- Al66Ti23Fe6V5 (Pm-3m, L1_2, 298 K): Vickers hardness (experimental) 200 kgf/mm²